Experimental results

composition, source, thermal conductivity [W/(cm K)]
Ni3Sn4 (298 K), experimental, 0.198
"Mo (at least 99.9% pure, 6 K)", experimental, 0.876
"Pb (high-purity, 100 K)", experimental, 0.397
"Cu99.9Zn0.1 (maximum of kappa versus temperature, 30 K)", experimental, 8.7
"Sn (along c, 298.2 K)", experimental, 0.516
Zn (200 K), experimental, 1.26
"Mo (bcc, 293 K)", experimental, 1.54
Ag (700 K), experimental, 3.97
"Ag (low-temperature maximum of pure metal, 7 K)", experimental, 193
"Bi2(SnO3)3 (ceramic, sample density 7.60 g/cm3, 339.3 K)", experimental, 0.0278
"Au (purity at least 99.9%, 3 K)", experimental, 13.1
"GaAs (F-43m, zincblende, pure, 300 K)", experimental, 0.54
"AlSb (F-43m, zincblende)", experimental, 0.59
"Tb (along c, 298 K)", experimental, 0.15
Os (hcp), experimental, 0.87
"Fe (high-purity, 100 K)", experimental, 1.34